Reported measurements

In the laboratory, Ge (ion-implanted, furnace anneal, for As, 923 K) shows a diffusion coefficient of 9e-14 cm²/s. In the laboratory, Bi (for Bi, along c, 531 K) shows a diffusion coefficient of 2e-16 cm²/s. According to lab measurements, LiGa (β, self-diffusion, derived from chemical diffusion, Li-rich side (above about 48 at.% Li), for Li, 688 K) has a diffusion coefficient of 5e-07 cm²/s. According to lab measurements, La2NiO4 (K2NiF4 type, tracer D*, oxygen-excess (4+delta), for O, 973 K) has a diffusion coefficient of 7e-08 cm²/s. In the laboratory, Cu0.72Zn0.28 (α, partial (intrinsic) chemical diffusion coefficient, for Zn, 1163 K) shows a diffusion coefficient of 6.3e-08 cm²/s. According to lab measurements, La0.80Sr0.20MnO3 (oxygen tracer diffusion, for O, 1173 K) has a diffusion coefficient of 1.6e-13 cm²/s. In the laboratory, Zn (for Zn, along c, 647.6 K) shows a diffusion coefficient of 5e-09 cm²/s. In the laboratory, AgBr (pure AgBr, for Cd, 634 K) shows a diffusion coefficient of 2.46e-08 cm²/s.